By experiment, one obtains for Al2O3 (R-3c, ceramic, α, 99.9% pure, 3.99 g/cm3, grain size 15-45 um, 298 to 673 K) a linear thermal expansion coefficient of 7.4 10⁻⁶/K.